Measurements on Ag2S (interdiffusion, about 5 mol% concentration difference, for Cu, 493 to 991 K) yield a diffusion prefactor D0 of 0.00012 cm²/s.
Measurements on Fe (for Cu, 1073 to 1323 K) yield a diffusion prefactor D0 of 0.57 cm²/s.